Laboratory data

NaAlO2 (Pna21, 298 K) | lab-measured | heat capacity 73.3 J/(mol K)
Cr (near room temperature) | lab-measured | heat capacity 23.3 J/(mol K)
BeO (ceramic, 99.9% BeO) | lab-measured | heat capacity 26.2 J/(mol K)
Pr (273 K) | lab-measured | heat capacity 27.6 J/(mol K)
Pr (α, 298 K) | lab-measured | heat capacity 27.2 J/(mol K)
NaCNO (298 K) | lab-measured | heat capacity 87 J/(mol K)
PuF6 (298 K) | lab-measured | heat capacity 167 J/(mol K)
Mg (293 K) | lab-measured | heat capacity 25.2 J/(mol K)
SiC (6H, 300 K) | lab-measured | heat capacity 27 J/(mol K)
Mg (273 to 373 K) | lab-measured | heat capacity 25.5 J/(mol K)
C (diamond, 273 K) | lab-measured | heat capacity 5.16 J/(mol K)
KNO3 (298 K) | lab-measured | heat capacity 96.3 J/(mol K)